Laboratory data

## SiO2 (amorphous, for Na, 846 to 1273 K)
Lab-measured results
diffusion prefactor D0: 0.0344 cm²/s

## Ag0.972Sn0.028 (polycrystal, for Ag, 973 to 1123 K)
Lab-measured results
diffusion prefactor D0: 0.1 cm²/s

## KC24 (stage-2 graphite intercalation compound, for K)
Lab-measured results
diffusion prefactor D0: 0.00012 cm²/s

## Si (unstrained, for Ge)
Lab-measured results
diffusion prefactor D0: 310 cm²/s

## Pb (chemical diffusion, 0-1.0 at.% Cd, for Cd, 440 to 525 K)
Lab-measured results
diffusion prefactor D0: 0.00185 cm²/s

## Li (Im-3m, bcc, low-temperature term of two-exponential fit, for Li)
Lab-measured results
diffusion prefactor D0: 0.038 cm²/s

## SiO2 (β-quartz, 18O tracer, in 0.21 at oxygen, for O, 1143 to 1453 K)
Lab-measured results
diffusion prefactor D0: 1.1e-10 cm²/s

## Ni (for Ni, 1173 to 1473 K)
Lab-measured results
diffusion prefactor D0: 2.59 cm²/s

## Si (N dimer, for N)
Lab-measured results
diffusion prefactor D0: 2700 cm²/s

## U0.5Zr0.5 (γ, chemical interdiffusion, for U-Zr, 1223 to 1348 K)
Lab-measured results
diffusion prefactor D0: 8e-05 cm²/s

## CdTe (for Cl)
Lab-measured results
diffusion prefactor D0: 0.071 cm²/s

## Ge (acceptor dopant, for Ga)
Lab-measured results
diffusion prefactor D0: 40 cm²/s

## Pt (dilute, for Al)
Lab-measured results
diffusion prefactor D0: 0.0013 cm²/s

## In0.07Pb0.93 (polycrystal, for Pb, 468 to 558 K)
Lab-measured results
diffusion prefactor D0: 0.00072 cm²/s

## Si (for Fe, along [111], 1373 to 1623 K)
Lab-measured results
diffusion prefactor D0: 0.0062 cm²/s

## Nb (for V)
Lab-measured results
diffusion prefactor D0: 2.9 cm²/s

## ZnO (ceramic, sintered pellets, in air, for Zn, 928 to 1643 K)
Lab-measured results
diffusion prefactor D0: 3.5 cm²/s

## Ti (for C, 1373 to 1673 K)
Lab-measured results
diffusion prefactor D0: 0.00302 cm²/s

## BeO (for O, 1833 to 2003 K)
Lab-measured results
diffusion prefactor D0: 3e-05 cm²/s

## Cu (Fm-3m, fcc, for Zn)
Lab-measured results
diffusion prefactor D0: 0.24 cm²/s

## Fe0.9669Cr0.0331 (polycrystal, α, paramagnetic, for Fe)
Lab-measured results
diffusion prefactor D0: 4 cm²/s

## Fe (α, for P, 1123 to 1313 K)
Lab-measured results
diffusion prefactor D0: 2.9 cm²/s

## Ge (for Bi)
Lab-measured results
diffusion prefactor D0: 3.3 cm²/s

## NiO (oxygen pressure 0.21 atm, for Fe, 1334 to 1514 K)
Lab-measured results
diffusion prefactor D0: 5.92e-07 cm²/s